Experimental results

| formula | diffusion prefactor D0 [cm²/s], measured |
|---|---|
| Ti (Im-3m, polycrystal, β, lower-energy term of two listed, for Ti, 1173 to 1813 K) | 0.000358 |
| Ti (β, low-temperature term of two-exponential fit, for Fe, 1200 to 1900 K) | 0.008 |
| NaCl (intrinsic range, for Na) | 3.1 |
| C (Fd-3m, diamond, effective, trap-limited, deuterium from microwave plasma, 8e19 cm-3 boron, homoepitaxial, for H) | 3.5e-05 |
| U (polycrystal, for U, 1073 to 1313 K) | 0.0018 |
| Ce (polycrystal, δ, for Fe) | 0.002 |
| Fe (Armco iron, 0.02-0.09 wt% C, for C, 1073 to 1373 K) | 0.0167 |
| Ag (monovacancy contribution, from monovacancy plus divacancy analysis, for Ag) | 0.22 |